Measurements on CuDy3GeSe7 (hexagonal, calculated from X-ray cell) yield a density of 7.118 g/cm³. By experiment, one obtains for TeI4 (I41/amd, tetragonal) a density of 5.7 g/cm³. Measurements on BaTi3O7 yield a density of 4.7 g/cm³. Measurements on LuB12 (Fm-3m, powder, UB12 type, X-ray density) yield a density of 4.868 g/cm³.